Reported measurements

TiC (mean from room temperature to an upper limit within 540-980 C) | lab-measured | linear thermal expansion coefficient 7 10⁻⁶/K
Al2O3 (polycrystal, 300 to 1588 K) | lab-measured | linear thermal expansion coefficient 9.4 10⁻⁶/K
Si (rounded, for cooling from deposition to room temperature) | lab-measured | linear thermal expansion coefficient 4 10⁻⁶/K
HfN (Fm-3m, cubic B1, 273 to 1273 K) | lab-measured | linear thermal expansion coefficient 6.9 10⁻⁶/K
ZrO2 (Fm-3m, cubic fluorite type, high-temperature phase) | lab-measured | linear thermal expansion coefficient 10.5 10⁻⁶/K
KH2AsO4 (KDP type, along c, 300 to 420 K) | lab-measured | linear thermal expansion coefficient 50 10⁻⁶/K
ZrSiO4 (ceramic, substantially pure body, 298 to 473 K) | lab-measured | linear thermal expansion coefficient 3.68 10⁻⁶/K
Na3.2Zr2Si2.2P0.8O12 (NaSICON, along a, 298 to 1273 K) | lab-measured | linear thermal expansion coefficient 4.82 10⁻⁶/K
SiO2 (amorphous, Type I, electrically fused quartz, 273 to 573 K) | lab-measured | linear thermal expansion coefficient 0.55 10⁻⁶/K
ThO2 (Fm-3m, ceramic, fluorite, 298 to 1273 K) | lab-measured | linear thermal expansion coefficient 9.2 10⁻⁶/K
YB6 (true coefficient, from linear fit in T over 273-973 K, 673 K) | lab-measured | linear thermal expansion coefficient 7.69 10⁻⁶/K
Al2O3 (along c, 273 to 1900 K) | lab-measured | linear thermal expansion coefficient 9.13 10⁻⁶/K
AlN (ceramic, 220 W/m/K grade substrate, 293 to 573 K) | lab-measured | linear thermal expansion coefficient 4.5 10⁻⁶/K
Zn2SiO4 (R-3, willemite, along c, 300 K) | lab-measured | linear thermal expansion coefficient 2 10⁻⁶/K
SiC (P63mc, 6H, along c, 700 K) | lab-measured | linear thermal expansion coefficient 4.68 10⁻⁶/K
HfO2 (monoclinic, 298 to 1773 K) | lab-measured | linear thermal expansion coefficient 6.3 10⁻⁶/K
B4C (average) | lab-measured | linear thermal expansion coefficient 4.5 10⁻⁶/K
HfScMo2VO12 (orthorhombic, Pbcn setting, along c) | lab-measured | linear thermal expansion coefficient -6.69 10⁻⁶/K
Al (approximate, 273 to 873 K) | lab-measured | linear thermal expansion coefficient 29 10⁻⁶/K
Pd (523 K) | lab-measured | linear thermal expansion coefficient 12.2 10⁻⁶/K
Gd0.8Sr0.2Co0.9Mn0.1O3 (approximate value) | lab-measured | linear thermal expansion coefficient 24 10⁻⁶/K
LiCaAlF6 (P-31c, Cr-doped, in the basal plane, 298 K) | lab-measured | linear thermal expansion coefficient 22 10⁻⁶/K
Ag (Fm-3m, fcc) | lab-measured | linear thermal expansion coefficient 19.2 10⁻⁶/K
Al2O3 (ceramic, pressureless sintered) | lab-measured | linear thermal expansion coefficient 8.6 10⁻⁶/K